Values from experiment

Ho (hcp) was studied experimentally, and its linear thermal expansion coefficient equals 11 10⁻⁶/K.
Dy (mean value) was studied experimentally, and its linear thermal expansion coefficient equals 8.6 10⁻⁶/K.
As measured, Al2O3 (R-3c, α, along c, 301 to 1079 K) is found to have a linear thermal expansion coefficient of 9.1 10⁻⁶/K.
SiC (ceramic, sintered, typical value, density 3.10 g/cm3) was studied experimentally, and its linear thermal expansion coefficient equals 4.8 10⁻⁶/K.
HfC (ceramic, mean up to the stated temperature) was studied experimentally, and its linear thermal expansion coefficient equals 6.3 10⁻⁶/K.
Pd (160 K) was studied experimentally, and its linear thermal expansion coefficient equals 10 10⁻⁶/K.
As measured, CaO (ceramic, 96.3% dense, 298 to 2273 K) is found to have a linear thermal expansion coefficient of 16 10⁻⁶/K.
BeO (ceramic, not stated whether mean up to T, 773 K) was studied experimentally, and its linear thermal expansion coefficient equals 7.7 10⁻⁶/K.
As measured, Mn (α) is found to have a linear thermal expansion coefficient of 25 10⁻⁶/K.
As measured, (La0.7Sr0.3)0.9CoO3 (ceramic, rhombohedral perovskite, oxygen content 3-delta, 298 to 1273 K) is found to have a linear thermal expansion coefficient of 14 10⁻⁶/K.
As measured, Sr2V2O7 (in air, 300 to 1223 K) is found to have a linear thermal expansion coefficient of 15 10⁻⁶/K.
Mg (polycrystal, hot-extruded rod, 323 to 673 K) was studied experimentally, and its linear thermal expansion coefficient equals 26 10⁻⁶/K.
AgCl (313 K) was studied experimentally, and its linear thermal expansion coefficient equals 33 10⁻⁶/K.
Au (Fm-3m, cubic close packed, 298 to 1336 K) was studied experimentally, and its linear thermal expansion coefficient equals 17 10⁻⁶/K.
As measured, TiAl3 (293 to 1143 K) is found to have a linear thermal expansion coefficient of 11 10⁻⁶/K.
Ti (hcp) was studied experimentally, and its linear thermal expansion coefficient equals 8.6 10⁻⁶/K.